Q: What heat of adsorption has been measured for Pt ((110) face, reconstructed (1x2) surface, extrapolated to zero coverage, for CO, 300 K)?
A: 197 kJ/mol.

Task: give the experimental result for W (initial heat of chemisorption, for O2).
Answer: heat of adsorption 811 kJ/mol

Q: What heat of adsorption has been measured for Pd ((110) face, fcc, initial or plateau value at low coverage, for H2)?
A: 103 kJ/mol.

Q: What heat of adsorption has been measured for W (physisorption, low coverage, approximate, for Ar)?
A: 8 kJ/mol.